composition & method & superconducting temperature [K] \\
\hline
Bi1.6Pb0.4Sr2Ca2Cu3O10 & experiment & 104 \\
CaLaBa(Cu0.99Fe0.01)3O7 (P4/mmm, polycrystal, tetragonal, onset, aged 12 years at room temperature) & experiment & 60 \\